Reported measurements

FeCl3 by measurement -> melting point 578 K
Zr5Si4 (β) by measurement -> melting point 2523 K
Cu(NO3)2(H2O)9 (incongruent) by measurement -> melting point 253 K
CoAl by measurement -> melting point 1918 K
Ru2Si3 by measurement -> melting point 1973 K
HCl (solid) by measurement -> melting point 158.2 K
W2C (approximate) by measurement -> melting point 3050 K
FeS (γ) by measurement -> melting point 1468 K
Ga2Te5 (incongruent) by measurement -> melting point 761 K
Al2O3 (sapphire) by measurement -> melting point 2327 K
CeO2 by measurement -> melting point 3000 K
PF3 by measurement -> melting point 121 K
Cu3AsS4 (Pmn21, enargite) by measurement -> melting point 931 K
CuTl(PO3)3 (incongruent) by measurement -> melting point 871 K
Tl2O by measurement -> melting point 852.15 K
BBr3 by measurement -> melting point 226 K
Fe3O4 (magnetite) by measurement -> melting point 1870 K
FeTi (Pm-3m, CsCl type, incongruent, peritectic temperature) by measurement -> melting point 1590 K
Ag2SeO3 by measurement -> melting point 803.15 K
Ar (solid) by measurement -> melting point 83.87 K
SO2(TeOF5)2 by measurement -> melting point 232.2 K
Al6Si2O13 (mullite) by measurement -> melting point 2193 K
CaZrO3 (approximate) by measurement -> melting point 2615 K
NaOH (I) by measurement -> melting point 592.3 K
AgInSe2 by measurement -> melting point 1046 K
CoSb3 (Im-3, skutterudite) by measurement -> melting point 1123 K
Te (P3121) by measurement -> melting point 723 K
LiH by measurement -> melting point 961 K
Lu2O3 (C-type cubic, recommended value) by measurement -> melting point 2763 K
Pd (commercial purity) by measurement -> melting point 1827 K
H2 (hexagonal) by measurement -> melting point 14 K
Cs (marked variable) by measurement -> melting point 302 K